Experimental results

## Zn(N(CN)2)2 (at 589 nm, least principal value)
Lab-measured results
refractive index: 1.445

## Zn2(AsO4)(OH) (Pnnm, at 589 nm, adamite, natural, Laurium, middle principal value)
Lab-measured results
refractive index: 1.734

## SiO2 (amorphous, at 830 nm)
Lab-measured results
refractive index: 1.46

## CaSO4(H2O)2 (at 589.3 nm, gypsum, least principal value, 293 K)
Lab-measured results
refractive index: 1.5208

## LaF3 (film, at 193 nm)
Lab-measured results
refractive index: 1.7

## SrSO4 (at 589 nm, celestite, natural gem, Madagascar, greatest principal value)
Lab-measured results
refractive index: 1.631

## ZnSe (at 4300 nm)
Lab-measured results
refractive index: 2.4

## BaCO3 (at 589.6 nm, witherite (γ), least principal value)
Lab-measured results
refractive index: 1.529

## Pb2O(CrO4) (at 589 nm, phoenicochroite, middle principal value)
Lab-measured results
refractive index: 2.38

## NH4Pt(NH3)Cl3 (least principal value)
Lab-measured results
refractive index: 1.576

## GaF3 (at 589 nm)
Lab-measured results
refractive index: 1.457

## PbFCl (P4/nmm, at 425 nm, matlockite, in the basal plane)
Lab-measured results
refractive index: 2.24

## RbH2AsO4 (wavelength within 546-633 nm, in the basal plane)
Lab-measured results
refractive index: 1.56

## Be3Al2Si6O18 (at 589 nm, beryl, flux-grown synthetic emerald, Cr-doped, along c)
Lab-measured results
refractive index: 1.56

## NaCl (visible)
Lab-measured results
refractive index: 1.54

## Na2Al12O19 (at 2.3e+06 nm, millimetre-wave)
Lab-measured results
refractive index: 3.6

## SiO2 (at 589 nm, tridymite, middle principal value)
Lab-measured results
refractive index: 1.477

## GaAs (F-43m, at 2120 nm, zincblende)
Lab-measured results
refractive index: 3.3465

## ZnS (at 4000 nm, standard grade)
Lab-measured results
refractive index: 2.25

## CdSe (at 3390 nm, hexagonal (6mm), in the basal plane)
Lab-measured results
refractive index: 2.452

## CaBa(CO3)2 (at 589 nm, alstonite, natural, about 10% Sr on Ba site, greatest principal value)
Lab-measured results
refractive index: 1.676

## Ca2Co(AsO4)2(H2O)2 (at 589 nm, β-roselite, middle principal value)
Lab-measured results
refractive index: 1.737

## KCl (at 394.415 nm, 288 to 291 K)
Lab-measured results
refractive index: 1.5122

## Ca16Al8(OH)54(CO3)(H2O)21 (at 589 nm, hydrocalumite, least principal value)
Lab-measured results
refractive index: 1.535